{"formula": "TmNi2B2C (I4/mmm, LuNi2B2C type)", "source": "measured", "superconducting temperature [K]": 11}
{"formula": "Ga (film)", "source": "measured", "superconducting temperature [K]": 7.2}